Measured properties

ZnCr2S4 (Fd-3m, H1_1 (spinel type)) by measurement -> unit cell a = 9.94 Å
Ca10(AsO4)6F2 (P63/m, apatite) by measurement -> unit cell a = 9.63 Å, c = 6.99 Å
CrCl3 (R-3, BiI3 type, 225 K) by measurement -> unit cell a = 5.942 Å, c = 17.333 Å
Na3AsO4(H2O)12 (P-3c1, hexagonal) by measurement -> unit cell a = 12.03 Å, c = 12.82 Å